Reported measurements

| composition | bond length [Å], experimental |
|---|---|
| K2NaPdF6 (I4/mmm, tetragonal, four short bonds of elongated octahedron, for Pd-F) | 1.95 |
| TiO2 (P42/mnm, rutile, two axial bonds of octahedron, for Ti-O) | 1.986 |